ZrS₃ possesses a band gap of approximately 2.1 eV. Take the band gap of Zr₃N₄ (I-43d) to be about 1.6 eV.